Laboratory data

LiTaO3 (at 3391.3 nm, r13, unclamped, 298 K) was studied experimentally, and its Pockels coefficient equals 4.5 pm/V. KH2PO4 (tetragonal, point group -42m, r63, unclamped, magnitude (sign negative)) was studied experimentally, and its Pockels coefficient equals 9.4 pm/V. As measured, LiTaO3 (at 1200 nm, r33) is found to have a Pockels coefficient of 27 pm/V. As measured, LiNbO3 (at 633 nm, r222 (r22), unclamped, absolute value, congruent doped with 1.7 mol% In, 298 K) is found to have a Pockels coefficient of 4.8 pm/V. As measured, Ba2NaNb5O15 (point group mm2, r51, clamped) is found to have a Pockels coefficient of 95 pm/V. As measured, GaP (F-43m, at 3390 nm, zincblende, r41, clamped) is found to have a Pockels coefficient of -0.97 pm/V. InP (at 1060 nm, r41, clamped) was studied experimentally, and its Pockels coefficient equals -1.3 pm/V. NH4H2PO4 (at 546.1 nm, longitudinal field along optic axis, 293 K) was studied experimentally, and its Pockels coefficient equals 8.5 pm/V. As measured, GaPO4 (at 632.8 nm, low-temperature form, point group 32, r41, clamped, right-handed crystal, IEEE 176-1987 sign, 298 K) is found to have a Pockels coefficient of -0.05 pm/V. LiNbO3 (r33, clamped, 298 K) was studied experimentally, and its Pockels coefficient equals 31 pm/V. LiNbO3 (at 633 nm, trigonal, r13, unclamped) was studied experimentally, and its Pockels coefficient equals 9.6 pm/V. As measured, Sr0.25Ba0.75Nb2O6 (at 633 nm, rc, at 15 MHz) is found to have a Pockels coefficient of 45 pm/V. As measured, RbTiOAsO4 (at 632.8 nm, r23, unclamped, 298 K) is found to have a Pockels coefficient of 18 pm/V. LiNbO3 (at 630 nm, r51, low frequency) was studied experimentally, and its Pockels coefficient equals 33 pm/V. As measured, GaAs (F-43m, at 10600 nm, zincblende, r41, unclamped) is found to have a Pockels coefficient of -1.5 pm/V. As measured, Sr0.61Ba0.39Nb2O6 (r33) is found to have a Pockels coefficient of 235 pm/V. Ba2NaNb5O15 (at 633 nm, orthorhombic, r33, clamped, about 100 MHz, 298 K) was studied experimentally, and its Pockels coefficient equals 29 pm/V. As measured, KNbO3 (at 633 nm, orthorhombic perovskite, r23, clamped, 295 K) is found to have a Pockels coefficient of 7.1 pm/V. Ba2NaNb5O15 (at 633 nm, orthorhombic, r23, low frequency (0 MHz)) was studied experimentally, and its Pockels coefficient equals 13 pm/V. ZnGeP2 (I-42d, chalcopyrite, r14) was studied experimentally, and its Pockels coefficient equals 1.6 pm/V. CdS (at 3390 nm, r51, unclamped) was studied experimentally, and its Pockels coefficient equals 2 pm/V. Bi12SiO20 (at 500 nm, r41) was studied experimentally, and its Pockels coefficient equals 4.1 pm/V. As measured, Bi12GeO20 (cubic (23), r41) is found to have a Pockels coefficient of 3.3 pm/V. As measured, LiNbO3 (at 633 nm, r22, unclamped (low frequency)) is found to have a Pockels coefficient of 6.8 pm/V.